Laboratory data

[measured] GaAs (film, 4.8e+15 carriers per cm³, 2.4 um thick layer, Hall, 70 K): electron mobility = 19940 cm²/(V s)
[measured] Hg0.729Cd0.271Te (film, 4.6e+15 carriers per cm³, n-type layer grown on GaAs substrate, Hall, 77 K): electron mobility = 48693 cm²/(V s)
[measured] InSb (film, 1e+15 carriers per cm³, n-type, unintentionally doped, epitaxial on GaAs, Hall, 77 K): electron mobility = 90000 cm²/(V s)
[measured] InP (Fe-doped semi-insulating, n-type, as grown): electron mobility = 2720 cm²/(V s)